compound, source, unit cell
Pd2Si (hexagonal), measured, "a = 6.49 Å, c = 3.43 Å"